Laboratory data

Q: What melting point has been measured for Li (Im-3m, bcc)?
A: 180 °C.

Task: give the experimental result for W2C (P-3m1, CdI2 type, approximate).
Answer: melting point 2780 °C

Task: give the experimental result for Sb (rhombohedral).
Answer: melting point 630.5 °C

Q: What melting point has been measured for TeCl2 (earlier measurement)?
A: 209 °C.

Task: give the experimental result for NdBr3 (Cmcm, PuBr3 type).
Answer: melting point 682 °C

Task: give the experimental result for HSO3F.
Answer: melting point -87.3 °C

Q: What melting point has been measured for Cr2O3 (rhombohedral)?
A: 2400 °C.

Q: What melting point has been measured for Hf?
A: 2205 °C.

Task: give the experimental result for Mn3(PO4)2.
Answer: melting point 1119 °C

Task: give the experimental result for Cu7GeSe5I (incongruent).
Answer: melting point 820 °C

Q: What melting point has been measured for Ni3P (incongruent (peritectic))?
A: 970 °C.

Q: What melting point has been measured for PbTe (congruent melting point)?
A: 925 °C.